According to lab measurements, Ag (isotropic) has a Young's modulus of 75 GPa.